Measured properties

- Mn3NiN (approximate value): Néel temperature (lab-measured) 266 K
- LuFe2O4: Néel temperature (lab-measured) 240 K